Laboratory data

Ag (fit over the temperature range, calorimetric, 35 to 873 K) by measurement -> Debye temperature 215 K
Te (low-temperature limit, approximate) by measurement -> Debye temperature 153 K
Th by measurement -> Debye temperature 165 K
MgO (Fm-3m, rock salt, Hill average of single-crystal constants, elastic, 300 K) by measurement -> Debye temperature 942.4 K
VSi2 (film, Bloch-Grüneisen fit with parallel resistor, alloy film, resistivity) by measurement -> Debye temperature 550 K
B (Debye fit near T = 0.3 theta, calorimetric) by measurement -> Debye temperature 1220 K
Hg (solid, fitted to heat capacity near half the Dulong-Petit value, calorimetric) by measurement -> Debye temperature 100 K
BaO by measurement -> Debye temperature 320 K
In (from elastic constants extrapolated to 0 K, elastic) by measurement -> Debye temperature 111.3 K
Cr (limit T to 0 K, calorimetric) by measurement -> Debye temperature 606 K
NaCl by measurement -> Debye temperature 321 K
Zn2SiO4 (R-3, willemite, effective value from room-temperature heat capacity, calorimetric, 298 K) by measurement -> Debye temperature 815 K